In the laboratory, NaCl (doped crystals, extrinsic range, for Na) shows a vacancy migration energy of 0.75 eV.
In the laboratory, PbBr2 (for Br) shows a vacancy migration energy of 0.28 eV.
According to lab measurements, KBr (cation vacancy, for K) has a vacancy migration energy of 0.64 eV.
In the laboratory, Si (neutral vacancy, p-type under reverse bias) shows a vacancy migration energy of 0.45 eV.